Experimental results

- KNbO3 (at 514.5 nm, orthorhombic, along a, 298 K): refractive index (measured) 2.3